Reported measurements

Si (film, n-type, donors 6.60e16 cm-3, MBE, in-plane, 295 K) by measurement -> electron mobility 830 cm²/(V s)
GaN (film, 7e+18 carriers per cm³, wurtzite, n-type, on A-plane sapphire, 15 min nitridation) by measurement -> electron mobility 119 cm²/(V s)
Ga0.47In0.53As (film, 2e+15 carriers per cm³, undoped n-type, LPE layer, 300 K) by measurement -> electron mobility 13800 cm²/(V s)
PbS (fcc, 300 K) by measurement -> electron mobility 550 cm²/(V s)
InSb (high-purity, undoped) by measurement -> electron mobility 80000 cm²/(V s)
CdTe (film, epitaxial film, maximum reported) by measurement -> electron mobility 100 cm²/(V s)
InAs (nominally undoped, 300 K) by measurement -> electron mobility 33000 cm²/(V s)
ZnO (film, 1.1e+21 carriers per cm³, Ga-doped (4 wt% Ga2O3), polycrystalline, 560 nm thick, Hall) by measurement -> electron mobility 31.7 cm²/(V s)
GaP (1e+18 carriers per cm³, n-type, S-doped, Hall, 300 K) by measurement -> electron mobility 63 cm²/(V s)
CuInSe2 by measurement -> electron mobility 1010 cm²/(V s)
GaAs (1e+16 carriers per cm³, low field, doping density 1e16 cm-3, 300 K) by measurement -> electron mobility 5000 cm²/(V s)
KTaO3 (Pm-3m, perovskite, oxygen-deficient semiconducting sample, Hall, 298 K) by measurement -> electron mobility 30 cm²/(V s)
SiO2 (amorphous, approximate value, drift, 550 K) by measurement -> electron mobility 10 cm²/(V s)
SiC (F-43m, film, 1.9e+18 carriers per cm³, 3C, n-type, N-doped epilayer, Hall) by measurement -> electron mobility 308 cm²/(V s)
InSb (polycrystal, 1.3e+17 carriers per cm³, macrocrystalline, zone refined, 300 K) by measurement -> electron mobility 57500 cm²/(V s)
Sn (grey, 298 K) by measurement -> electron mobility 2500 cm²/(V s)